Values from experiment

compound, source, Curie-Weiss temperature [K]
"CuSO4(NH4)2SO4(H2O)6 (mean susceptibility, fit above 14 K)", experimental, -0.3
"Tb (P63/mmc, α, close-packed hexagonal, Curie-Weiss fit above 240 K, along a)", experimental, 239
"UGa2 (hexagonal, fit with temperature-independent susceptibility term, along c)", experimental, -64
"(Ni0.9Fe0.1)79P13B8 (amorphous, from high-temperature susceptibility, corrected for Ni79P13B8 matrix)", experimental, 152